formula	elastic constant C44 (lab-measured) [GPa]
NaF (cubic)	28
InSb	31
BAs (cubic, 298 K)	149
Al2SiO5 (sillimanite, 298 K)	122
Mg2SiO4 (forsterite, 298 K)	65
FeS2 (Pa-3, pyrite, 298 K)	109
CaWO4 (293 K)	34
Fe72Pt28 (298 K)	86
Si (p-type, 0.22 ohm cm, 298 K)	79
CdS	15
KH2PO4 (tetragonal (-42m))	14
Cu	82
TiO2 (tetragonal)	124
Fe (α, 293 K)	112
Fe0.95O (wustite)	46
ThO2 (fluorite, 298 K)	79
CaCO3 (R-3c, calcite, 298 K)	33
ZnO (hexagonal, constant electric field)	42
NaClO3	12
Ni (fcc, 0 K)	132
Ag (300 K)	46
Pt (Fm-3m, fcc)	77